According to lab measurements, Bi0.2Pb0.8Fe0.2Zr0.8O3 (ceramic, at 100 kHz, 298 K) has a static permittivity of 800.